Measured properties

| composition | linear thermal expansion coefficient [10⁻⁶/K], measured |
|---|---|
| NdBa0.5Sr0.5Co1.8Cu0.2O5 (P4/mmm, ceramic, tetragonal double perovskite, average over unstated temperature range; oxygen content 5+delta) | 21.01 |